| compound | core-level binding energy [eV], experimental |
|---|---|
| Ni(OH)2 (film, Ni 2p, component in electroplated nickel coating, for Ni) | 856.4 |
| NaClO3 (2p, for Cl) | 205.7 |